{"formula": "GdBa2Cu3O7 (orthorhombic, oxygen content 7-x)", "source": "experimental", "superconducting temperature [K]": 90.9}
{"formula": "YBa2Cu3O7 (film, 123, zero resistance, CVD at 900 C on SrTiO3, vapour Ba/Y 2.01, Cu/Y 1.62)", "source": "experimental", "superconducting temperature [K]": 88}
{"formula": "OsZrP", "source": "experimental", "superconducting temperature [K]": 7.4}
{"formula": "La1.86Sr0.14CuO4 (ceramic)", "source": "experimental", "superconducting temperature [K]": 37.5}
{"formula": "Cr0.67Os0.33 (P42/mnm, D8b)", "source": "experimental", "superconducting temperature [K]": 1.03}
{"formula": "AuIn2", "source": "experimental", "superconducting temperature [K]": 0.208}
{"formula": "Cd (P63/mmc, close-packed hexagonal)", "source": "experimental", "superconducting temperature [K]": 0.54}
{"formula": "Be (nominal value)", "source": "experimental", "superconducting temperature [K]": 0.021}
{"formula": "Rb3C60 (onset, extrapolated to zero pressure)", "source": "experimental", "superconducting temperature [K]": 27.4}
{"formula": "NbN0.72C0.22 (Fm-3m, B1 (NaCl), onset; analysed composition, O:Nb 0.0006)", "source": "experimental", "superconducting temperature [K]": 17.8}
{"formula": "Pb (fcc)", "source": "experimental", "superconducting temperature [K]": 7.201}
{"formula": "Ba2Ca3Cu4O10 (I4/mmm, maximum Tc)", "source": "experimental", "superconducting temperature [K]": 117}